BaTiO3 (at 633 nm, in the basal plane) was studied experimentally, and its refractive index equals 2.4.
SiO2 (amorphous, film, visible region) was studied experimentally, and its refractive index equals 1.46.
As measured, CaFeSi2O6 (at 589 nm, hedenbergite, greatest principal value) is found to have a refractive index of 1.754.
BeAlSiO4(OH) (at 589 nm, euclase, single value for birefringent crystal) was studied experimentally, and its refractive index equals 1.65.
As measured, BaB2O4 (β, along c) is found to have a refractive index of 1.542.
As measured, Zn (at 668 nm, bulk metal) is found to have a refractive index of 2.62.
Na2Cu(CO3)2(H2O)3 (at 589 nm, chalconatrite, greatest principal value) was studied experimentally, and its refractive index equals 1.576.
As measured, CaMg0.6Al0.8Si1.6O6 (at 589 nm, diopside solid solution, greatest principal value) is found to have a refractive index of 1.714.